| compound | Néel temperature [K], measured |
|---|---|
| U(Sn0.3Pb0.7)3 | 38.2 |
| FeTiO3 (ceramic, high-pressure ferroelectric form) | 110 |